HoMo6S8 (reentrant loss of superconductivity, hysteretic) was studied experimentally, and its Curie temperature equals 0.6 K. As measured, YCo3CuB is found to have a Curie temperature of 210 K. CrSe2 (film, 16 layers thick, CVD-grown on WSe2) was studied experimentally, and its Curie temperature equals 110 K. Co21Nb2B6 (Fm-3m, Cr23C6 type) was studied experimentally, and its Curie temperature equals 491 K. As measured, Dy3Fe27.4Cr1.6 (C2/m, powder) is found to have a Curie temperature of 442 K. As measured, Co17Y2 is found to have a Curie temperature of 1185 K. As measured, Ni0.912Si0.086Mg0.002 (approximate; composition converted from nominal weight percent) is found to have a Curie temperature of 290 K. CrSBr (monolayer, exfoliated monolayer) was studied experimentally, and its Curie temperature equals 145.8 K. As measured, GdCo2 (Fd-3m, C15 cubic Laves) is found to have a Curie temperature of 400 K. FeBe5 (fcc MgCu2 type) was studied experimentally, and its Curie temperature equals 75 K. As measured, UAsS (P4/nmm, PbFCl type) is found to have a Curie temperature of 128 K. Co2MnGa was studied experimentally, and its Curie temperature equals 700 K. As measured, CoPt3 (Fm-3m, fcc, disordered, approximate) is found to have a Curie temperature of 480 K. Co2MnGa (cubic Heusler) was studied experimentally, and its Curie temperature equals 694 K. Co56B32C12 (amorphous) was studied experimentally, and its Curie temperature equals 143 K. Fe0.9525Co0.0475 was studied experimentally, and its Curie temperature equals 1093 K. (Ti0.3333Nb0.3333Ta0.3333)2FeC (MAX phase) was studied experimentally, and its Curie temperature equals 302 K. As measured, NpNi2 (polycrystal, Laves phase) is found to have a Curie temperature of 32 K. La(Fe0.92Co0.08)11.83Al1.17 (Fm-3c, NaZn13 type) was studied experimentally, and its Curie temperature equals 303 K. EuI2 was studied experimentally, and its Curie temperature equals 5 K. As measured, UAsS is found to have a Curie temperature of 128 K. Zn0.15Fe2.85O4 (polycrystal, spinel) was studied experimentally, and its Curie temperature equals 800 K. HoAu2Si2 was studied experimentally, and its Curie temperature equals 14.8 K. GdFe9Ti2 (CeMn6Ni5 type) was studied experimentally, and its Curie temperature equals 280 K. LaCo13 (cubic NaZn13 type) was studied experimentally, and its Curie temperature equals 1318 K. As measured, Y3Ga0.25Fe4.75O12 is found to have a Curie temperature of 519 K. As measured, NdFe4P12 is found to have a Curie temperature of 1.9 K. GdNi0.15Al1.85 was studied experimentally, and its Curie temperature equals 181 K. GdFe2 (crystalline) was studied experimentally, and its Curie temperature equals 796 K. NdFe4Sb12 (polycrystal, only 83-84% Nd site occupancy) was studied experimentally, and its Curie temperature equals 13 K. CuRhCrSe4 was studied experimentally, and its Curie temperature equals 220 K. Y2Fe14B was studied experimentally, and its Curie temperature equals 571 K.